Measurements on BiOCl (powder, indirect, diffuse reflectance Tauc plot) yield an optical gap of 3.22 eV. By experiment, one obtains for Ag0.22In0.22Zn1.56S2 (powder, ZnS-AgInS2 solid solution photocatalyst, diffuse reflectance) an optical gap of 2.3 eV. By experiment, one obtains for SiO2 (amorphous, approximate) an optical gap of 9.0 eV. Measurements on TiO1.985N0.015 (I41/amd, film, anatase, sputtered, grown at 400 C) yield an optical gap of 3.16 eV. By experiment, one obtains for SnS (film, electrodeposited) an optical gap of 1.15 eV. Measurements on BiOI (powder, plate-like particles with exposed (010) facets, UV-vis diffuse reflectance) yield an optical gap of 1.92 eV. By experiment, one obtains for TeO2 (amorphous, UV optical absorption) an optical gap of 3.79 eV. By experiment, one obtains for SnS2 (amorphous, film, indirect, n-type, chemical bath deposited) an optical gap of 2.2 eV. By experiment, one obtains for Cu3N (film, indirect Tauc gap, N-rich film sputtered in pure N2 at 3.5 Pa, surface oxidised, transmission) an optical gap of 1.65 eV. Measurements on Zn0.97Mn0.03O (film, direct, optical absorption) yield an optical gap of 3.13 eV. By experiment, one obtains for ZnO (film, hexagonal, direct, undoped, sputtered, approximate, optical transmittance) an optical gap of 3.24 eV. By experiment, one obtains for (LaCo)0.03(NaNb)0.97O3 (powder, direct transition fit, UV-visible absorption) an optical gap of 2.7 eV. Measurements on Sm2O3 (C2/m, film, B-form, UV absorption edge, 298 K) yield an optical gap of 5.04 eV. Measurements on CuInS2 (film, p-type, AACVD-grown polycrystalline film) yield an optical gap of 1.46 eV. By experiment, one obtains for Zn0.995Ni0.005O (P63mc, film, wurtzite, direct, nominal 0.5 at% Ni, spray-deposited, Tauc plot, 298 K) an optical gap of 3.23 eV. By experiment, one obtains for ZnO (film, absorption edge, electrodeposited, annealed in air at 400 °C, optical transmittance) an optical gap of 3.43 eV. By experiment, one obtains for As32S34Se34 (amorphous, film, Tauc gap, light-exposed, 126 nm thick, Tauc plot) an optical gap of 2.0 eV. By experiment, one obtains for ZnS (approximate, 298 K) an optical gap of 3.6 eV. Measurements on Sb2S3 (approximate absorption edge of solar cell absorber, 298 K) yield an optical gap of 1.7 eV. Measurements on C (amorphous, film, tetrahedral amorphous carbon, deposited without added hydrogen, 82% sp3) yield an optical gap of 1.9 eV. By experiment, one obtains for ZrO2 (film, as-deposited by sputtering, mixed orthorhombic and monoclinic, direct-gap extrapolation, optical transmittance) an optical gap of 5.82 eV. By experiment, one obtains for AgBr (indirect exciton gap, excludes exciton binding energy, low temperature, optical absorption edge) an optical gap of 2.68 eV. Measurements on MgO (Fm-3m, rocksalt, bulk) yield an optical gap of 7.6 eV. Measurements on ZnO (film, undoped sputtered film, direct-gap Tauc extrapolation, Tauc plot) yield an optical gap of 3.3 eV. By experiment, one obtains for Nd0.9Eu0.1CrO3 (Pnma, polycrystal, orthorhombic perovskite, direct Tauc fit, diffuse reflectance Tauc plot) an optical gap of 3.2 eV. By experiment, one obtains for As2Se3 (amorphous, optical absorption edge) an optical gap of 1.57 eV. By experiment, one obtains for ZnS (powder, high-surface-area photocatalyst powder, batch B, diffuse reflectance) an optical gap of 3.64 eV. By experiment, one obtains for BiOBr (tetragonal matlockite) an optical gap of 2.64 eV. Measurements on ZrO2 (film, anodic film, photocurrent spectroscopy) yield an optical gap of 4.7 eV. Measurements on Zr3N4 (film, orthorhombic, indirect, optical transmittance) yield an optical gap of 1.8 eV. Measurements on Si (amorphous, film, hydrogenated a-Si:H, plasma-enhanced CVD from hydrogen-diluted silane) yield an optical gap of 1.7 eV. Measurements on InP (near-intrinsic, 300 K) yield an optical gap of 1.26 eV.